For Cu4SnS4, the band gap is 0.92 eV. Another example is ZnIn2S4 (hexagonal), with a band gap of 2.29 eV.